Measured properties

composition & method & magnetic order \\
\hline
Nd2Ir2O7 (Fd-3m, pyrochlore) & experiment & antiferromagnetic \\